Values from experiment

compound, source, Young's modulus [GPa]
"B4C (polycrystal, fibre)", experimental, 494
"BaTiO3 (ceramic, tetragonal, below Tc, constant electric field)", experimental, 124
"C (Fd-3m, polycrystal, diamond, CVD)", experimental, 1180
"Ni (film, electroformed foil, chloride bath at 30 C)", experimental, 209.86
TaN (hexagonal), experimental, 590
"SiO2 (amorphous, film, wet-grown oxide)", experimental, 70
"SiO2 (amorphous, reinforcement fibre)", experimental, 72
"Si3N4 (commercial whisker, along its axis)", experimental, 276
"CoSb3 (Im-3, skutterudite, 99% dense, 298 K)", experimental, 136
"Ti (polycrystal, commercially pure, selective laser melted)", experimental, 106
Be (293 K), experimental, 290
Rh, experimental, 370
"ThO2 (ceramic, typical, dense ceramic)", experimental, 240
Ru (annealed), experimental, 422
"Al2O3 (ceramic, 293 K)", experimental, 382
Ba, experimental, 12.8
W (same in all crystal directions), experimental, 390
"Si (along [111], 293 K)", experimental, 195
Sc (close-packed hexagonal), experimental, 79.3
"Fe80B20 (amorphous, metallic glass)", experimental, 169
"C (graphite, approximate value, in the basal plane)", experimental, 1000
Ta (296.4 K), experimental, 170.98
V5Si3, experimental, 257
"Zn (hcp, minimum over crystal directions)", experimental, 34.9